{"formula": "Ti0.210Ni0.290Ga0.500 (298 K)", "source": "experimental", "unit cell": "a = 11.84 Å"}
{"formula": "Mg2Cu2Al5 (tetragonal)", "source": "experimental", "unit cell": "a = 5.71 Å, c = 7.94 Å"}
{"formula": "Lu (P63/mmc, hcp, 293 K)", "source": "experimental", "unit cell": "a = 3.52 Å, c = 5.57 Å"}
{"formula": "Cs4Mo6P10O38", "source": "experimental", "unit cell": "a = 9.66 Å, b = 14.4 Å, c = 6.45 Å"}
{"formula": "InSbO4 (monoclinic)", "source": "experimental", "unit cell": "a = 4.7 Å, b = 4.78 Å, c = 3.22 Å"}
{"formula": "NpF3 (hexagonal)", "source": "experimental", "unit cell": "c = 7.28 Å"}
{"formula": "MoSi2 (tetragonal)", "source": "experimental", "unit cell": "a = 3.21 Å, c = 7.85 Å"}
{"formula": "PbCl2 (cotunnite, orthorhombic)", "source": "experimental", "unit cell": "a = 4.54 Å, b = 7.62 Å, c = 9.05 Å"}